Laboratory data

Task: give the experimental result for Sb2Te3 (R-3m, tetradymite, shorter of two Sb-Te distances, for Sb-Te).
Answer: bond length 2.98 Å

Q: What bond length has been measured for ICl (β, shorter of two intramolecular bonds, for I-Cl)?
A: 2.35 Å.

Task: give the experimental result for BaSnO3 (Pm-3m, perovskite, for Sn-O).
Answer: bond length 2.05 Å

Q: What bond length has been measured for Sr(N3)2 (Fddd, for Sr-N)?
A: 2.6 Å.

Task: give the experimental result for Am2O3 (Ia-3, Tl2O3 type, for Am-O).
Answer: bond length 2.33 Å

Q: What bond length has been measured for Zr (for Zr-Zr)?
A: 3.19 Å.

Q: What bond length has been measured for Eu0.667MoO4 (I41/a, defect scheelite type, shorter of two Eu-O distances, for Eu-O)?
A: 2.466 Å.

Task: give the experimental result for Sb2.5C60 (P-3, mean within C60 units, for C-C).
Answer: bond length 1.41 Å

Q: What bond length has been measured for Na2U2O7 (R-3m, for Na-O)?
A: 2.51 Å.

Q: What bond length has been measured for InSb (for In-Sb)?
A: 2.82 Å.

Task: give the experimental result for Tm3Fe5O12 (Ia-3d, garnet, shorter of two R-O distances, for Tm-O, 673 K).
Answer: bond length 2.34 Å

Q: What bond length has been measured for U2N2As (P-3m1, La2O3 type, for U-N)?
A: 2.27 Å.

Q: What bond length has been measured for Ga0.47In0.53As (for In-As)?
A: 2.604 Å.

Task: give the experimental result for UPt3 (minimum U-U distance, for U-U).
Answer: bond length 4.13 Å

Q: What bond length has been measured for La (to 6 neighbours in adjacent layers, for La-La, 298 K)?
A: 3.742 Å.

Task: give the experimental result for K2(UO2)2(V2O8) (anhydrous carnotite, shortest bond, in uranyl group, for U-O).
Answer: bond length 1.8 Å